Reported measurements

UO2 (uraninite, 298 K) | measured | elastic constant C12 119 GPa
NaCl (Fm-3m, rock salt) | measured | elastic constant C12 13 GPa
RbI (Fm-3m, rock-salt) | measured | elastic constant C12 3.6 GPa
LiF (cubic, 298 K) | measured | elastic constant C12 46 GPa
Fe (bcc) | measured | elastic constant C12 141 GPa
Ta (adiabatic, 0 K) | measured | elastic constant C12 158 GPa
CdS | measured | elastic constant C12 58 GPa
LiH (natural Li isotopes, adiabatic, 298 K) | measured | elastic constant C12 15 GPa
Fe (bcc) | measured | elastic constant C12 134 GPa
ZnS (hexagonal, 298 K) | measured | elastic constant C12 58 GPa
Mg1.826Fe0.162SiO4 (olivine) | measured | elastic constant C12 72 GPa
N2 (Pa-3, α, 10 K) | measured | elastic constant C12 2 GPa